{"formula": "CaCl2(H2O)", "source": "experimental", "melting point [°C]": 187}
{"formula": "LiAl (NaTl type)", "source": "experimental", "melting point [°C]": 720}
{"formula": "TaN (hexagonal)", "source": "experimental", "melting point [°C]": 3360}
{"formula": "CsCrCl3", "source": "experimental", "melting point [°C]": 709}
{"formula": "BeO (ceramic, 99.5% beryllia)", "source": "experimental", "melting point [°C]": 2570}
{"formula": "ZrC (approximate value)", "source": "experimental", "melting point [°C]": 3500}
{"formula": "Zr5Si3", "source": "experimental", "melting point [°C]": 2250}
{"formula": "Cs3Eu(SO4)3 (incongruent)", "source": "experimental", "melting point [°C]": 959}
{"formula": "RhAs3 (Im-3, skutterudite)", "source": "experimental", "melting point [°C]": 997}
{"formula": "Cr3C2 (orthorhombic)", "source": "experimental", "melting point [°C]": 1750}
{"formula": "K2HPO4(H2O)6", "source": "experimental", "melting point [°C]": 14}
{"formula": "Er6Ni2Sn (incongruent, approximate)", "source": "experimental", "melting point [°C]": 925}
{"formula": "Ni3V2O8 (incongruent)", "source": "experimental", "melting point [°C]": 1210}
{"formula": "K4Pb6(PO4)4(SO4)2 (hexagonal)", "source": "experimental", "melting point [°C]": 950}
{"formula": "KSr2Nb5O15 (tetragonal potassium tungsten bronze-type)", "source": "experimental", "melting point [°C]": 1470}
{"formula": "PbTe (congruent)", "source": "experimental", "melting point [°C]": 924}
{"formula": "PbAs2S4 (sartorite, incongruent)", "source": "experimental", "melting point [°C]": 305}
{"formula": "Bi2Te3", "source": "experimental", "melting point [°C]": 583}
{"formula": "Mn2SiO4", "source": "experimental", "melting point [°C]": 1365}
{"formula": "GdCa4O(BO3)3", "source": "experimental", "melting point [°C]": 1490}
{"formula": "LaPO4", "source": "experimental", "melting point [°C]": 2070}
{"formula": "H2TiCl6", "source": "experimental", "melting point [°C]": -30.8}
{"formula": "Na2S (cubic)", "source": "experimental", "melting point [°C]": 1172}
{"formula": "CsCr(SO4)2(H2O)12", "source": "experimental", "melting point [°C]": 116}
{"formula": "Rb2O", "source": "experimental", "melting point [°C]": 505}
{"formula": "Zn(NO3)2(H2O)6 (congruent)", "source": "experimental", "melting point [°C]": 36.4}
{"formula": "Hf(BH4)4", "source": "experimental", "melting point [°C]": 29}
{"formula": "SbF3 (orthorhombic)", "source": "experimental", "melting point [°C]": 287}
{"formula": "Cr23C6 (complex cubic)", "source": "experimental", "melting point [°C]": 1580}
{"formula": "NdB6 (Pm-3m, CaB6 type)", "source": "experimental", "melting point [°C]": 2540}
{"formula": "Ca12Al14O33 (congruent, in air of ordinary humidity)", "source": "experimental", "melting point [°C]": 1395}
{"formula": "NaCl (Fm-3m, NaCl type)", "source": "experimental", "melting point [°C]": 800}